- Nb0.911U0.089 (well-annealed alloy, 80Nb-20U by weight, provisional values, 293 K): linear thermal expansion coefficient (experimental) 7.8 10⁻⁶/K
- Ta2O5 (α, tetragonal): linear thermal expansion coefficient (experimental) 2 10⁻⁶/K
- Be3Al2Si6O18 (beryl): linear thermal expansion coefficient (experimental) 3 10⁻⁶/K
- InSb (473 K): linear thermal expansion coefficient (experimental) 5.4 10⁻⁶/K
- Sr2MgMo0.8Nb0.2O6 (perovskite, oxygen-deficient, in air, 573 to 1273 K): linear thermal expansion coefficient (experimental) 13.7 10⁻⁶/K
- Pt (273.15 to 773.15 K): linear thermal expansion coefficient (experimental) 9.54 10⁻⁶/K
- Cu3SbSe4 (sphalerite): linear thermal expansion coefficient (experimental) 12.4 10⁻⁶/K
- SrFe0.5Co0.5O3 (oxygen content 3-delta, 800 to 1100 K): linear thermal expansion coefficient (experimental) 33 10⁻⁶/K
- Cr2O3 (R-3c, corundum): linear thermal expansion coefficient (experimental) 7.5 10⁻⁶/K
- TiB2 (ceramic): linear thermal expansion coefficient (experimental) 4.8 10⁻⁶/K
- CuGaTe2 (I-42d, chalcopyrite): linear thermal expansion coefficient (experimental) 11.2 10⁻⁶/K
- SiO2 (amorphous, fused silica, annealed, smoothed fit to measurements, 298 K): linear thermal expansion coefficient (experimental) 0.49 10⁻⁶/K